Reported measurements

As measured, TlClO4 (H0_5 type, 553 K) is found to have a unit cell of a = 7.67 Å.
Pd2Zn (Pm-3m, B2, phase stable above about 600 C) was studied experimentally, and its unit cell equals a = 3.05 Å.
CoSbS (P213, ullmannite type, high-pressure modification, 298 K) was studied experimentally, and its unit cell equals a = 5.844 Å.
As measured, Pb10(VO4)6Cl2 (apatite) is found to have a unit cell of c = 7.33 Å.
As measured, Al2Se3 (P63mc, wurtzite, 298 K) is found to have a unit cell of a = 3.89 Å, c = 6.3 Å.
As measured, Ti3S4 (hexagonal) is found to have a unit cell of a = 3.42 Å, c = 11.42 Å.
As measured, Pb9Sb8S21 (semseyite) is found to have a unit cell of b = 11.974 Å.
Pr(OH)3 (hexagonal) was studied experimentally, and its unit cell equals a = 6.45 Å, c = 3.77 Å.
MgI2(H2O)6 (monoclinic) was studied experimentally, and its unit cell equals a = 11.159 Å, b = 7.74 Å, c = 6.323 Å.
Ge22Ga8Sb16I8 (P-43n, clathrate-I) was studied experimentally, and its unit cell equals a = 11.273 Å.
As measured, CaAl2Si2O8 (P6/mmm, dmisteinbergite) is found to have a unit cell of a = 5.122 Å, c = 14.781 Å.
Ca3Si2O4(OH)6 (afwillite, Ia setting) was studied experimentally, and its unit cell equals a = 13.23 Å, b = 5.632 Å, c = 11.68 Å.
As measured, Ag2FeSiS4 (monoclinic) is found to have a unit cell of a = 6.422 Å, b = 6.619 Å, c = 7.865 Å.
As measured, Li3Rb2BP4O14 (orthorhombic) is found to have a unit cell of a = 23.904 Å, b = 14.132 Å, c = 7.076 Å.
As measured, Cu2CdSiS4 (orthorhombic, low-temperature modification) is found to have a unit cell of a = 7.614 Å.
As measured, ZnSb2O6 (P42/mnm, trirutile) is found to have a unit cell of a = 4.67 Å, c = 9.26 Å.
ZrVMn (P63/mmc, C14) was studied experimentally, and its unit cell equals a = 5.08 Å, c = 8.318 Å.
As measured, Ca3Co4O9 (misfit-layered monoclinic, CoO2 subsystem of incommensurate structure) is found to have a unit cell of b = 2.824 Å.
Fe0.3Rh0.7 (fcc, quenched from 1200 °C in H2) was studied experimentally, and its unit cell equals a = 3.772 Å.
Tl2CaFe(NO2)6 was studied experimentally, and its unit cell equals a = 10.3 Å.
As measured, Y (P63/mmc, A3, hcp) is found to have a unit cell of a = 3.636 Å, c = 5.762 Å.
Dy4S3(Si2O7) (tetragonal) was studied experimentally, and its unit cell equals a = 11.698 Å.
As measured, NH4Pb2Br5 (I4/mcm) is found to have a unit cell of a = 8.43 Å, c = 14.47 Å.
As measured, CuInTe2 (I-42d, chalcopyrite) is found to have a unit cell of a = 6.188 Å, c = 12.406 Å.